Laboratory data

composition	band gap (measured) [eV]
BN (F-43m, zincblende (cBN))	6.1